{"formula": "Al2O3 (sapphire)", "source": "measured", "elastic constant C11 [GPa]": 496}
{"formula": "Ag (isothermal, 293 K)", "source": "measured", "elastic constant C11 [GPa]": 119.9}
{"formula": "Na (195 K)", "source": "measured", "elastic constant C11 [GPa]": 7.66}
{"formula": "Al (293.2 K)", "source": "measured", "elastic constant C11 [GPa]": 113.04}
{"formula": "Al", "source": "measured", "elastic constant C11 [GPa]": 116.3}
{"formula": "BN (hexagonal)", "source": "measured", "elastic constant C11 [GPa]": 750}
{"formula": "Al2O3 (R-3c, corundum, 900 K)", "source": "measured", "elastic constant C11 [GPa]": 472.3}
{"formula": "Ar (solid, extrapolated to 0 K, 0 K)", "source": "measured", "elastic constant C11 [GPa]": 4.39}
{"formula": "Si (Fd-3m, diamond, 293 K)", "source": "measured", "elastic constant C11 [GPa]": 165.7}
{"formula": "Ti0.6Nb0.4 (Im-3m, bcc, 300 K)", "source": "measured", "elastic constant C11 [GPa]": 156.5}
{"formula": "Mg2Si (Fm-3m)", "source": "measured", "elastic constant C11 [GPa]": 121}
{"formula": "U (orthorhombic, adiabatic, 298 K)", "source": "measured", "elastic constant C11 [GPa]": 214.7}
{"formula": "Ir (300 K)", "source": "measured", "elastic constant C11 [GPa]": 580}
{"formula": "Ni (magnetically saturated)", "source": "measured", "elastic constant C11 [GPa]": 250}
{"formula": "LiIO3 (α)", "source": "measured", "elastic constant C11 [GPa]": 82.5}
{"formula": "GaAs (cubic)", "source": "measured", "elastic constant C11 [GPa]": 122}